By experiment, one obtains for Cu(NH3)4SO4(H2O) a unit cell of a = 7.08 Å, b = 12.14 Å, c = 10.68 Å. By experiment, one obtains for Ca0.94Gd0.06Bi4Ti4O15 (ceramic, orthorhombic A21am, 0.2 wt% MnCO3 added, 298 K) a unit cell of a = 5.428 Å, b = 5.41 Å, c = 40.74 Å. Measurements on LiCl (Fm-3m, NaCl type, derived from density with Avogadro number 6.2e23) yield a unit cell of a = 5.11 Å. Measurements on In2Mo6Te6 (P63/m) yield a unit cell of a = 9.38 Å, c = 4.58 Å.